When Y3Al5O12 (garnet, along [100], 298 K) is measured, the transverse speed of sound is 5.0311 km/s.